| composition | bond length [Å], experimental |
|---|---|
| Al2ZnO4 (Fd-3m, spinel, for Zn-O) | 2 |
| Be3Al2Si6O18 (beryl, mean over SiO4 tetrahedron, for Si-O) | 1.6 |
| I2(SO3F)2 (P212121, shorter of two bonds, for I-O) | 2.1 |
| Ba6Ti17O40 (C2/c, average around Ti(2) site, for Ti-O) | 2 |
| TmN (Fm-3m, NaCl type (B1), for Tm-N) | 2.4 |
| As2O3 (claudetite, for As-O) | 1.8 |
| Cu6O8InCl (Fm-3m, powder, for Cu-O) | 1.9 |
| Na2Sn(OH)6 (R-3, for Sn-O) | 2.1 |